Laboratory data

## HKMg2B12O21(H2O)9 (at 589 nm, kaliborite, greatest principal value)
Experimental results
refractive index: 1.6

## Ba6Ti2Nb8O30 (at 589.3 nm, tetragonal tungsten bronze, along c)
Experimental results
refractive index: 2.3

## Cs2SeO4 (at 589 nm, middle principal value, 298 K)
Experimental results
refractive index: 1.6

## (PbMg0.3333Nb0.6667O3)0.65(PbTiO3)0.35 (at 633 nm, in the basal plane, 294 K)
Experimental results
refractive index: 2.6